Measured properties

| formula | resistivity [μΩ cm], experimental |
|---|---|
| Hg (solid, ideal, residual resistivity subtracted, 80 K) | 6.63 |
| Fe5Si3 (P63/mcm, η, Mn5Si3 type) | 170 |
| NbN0.80 (300 K) | 92 |
| Ti (bulk, 273 K) | 39 |
| Bi (commercially pure, 293 K) | 117 |
| Fe (293 K) | 10.3 |
| W (electrical conductivity, 273 K) | 4.76 |
| NbBe12 (tetragonal) | 55 |
| Li (Im-3m, bcc, limit for highest purity, annealed, 273 K) | 8.5 |
| Fe (defect contribution subtracted, 298 K) | 9.8 |
| Np (293 K) | 118 |
| Re (polycrystal, hcp, 1000 K) | 66 |
| AuAl2 | 7.9 |
| Cu0.228Pd0.772 (polycrystal, 273 K) | 36.52 |
| Au (298 K) | 2 |
| Ag0.297Pd0.703 (400 K) | 41.7 |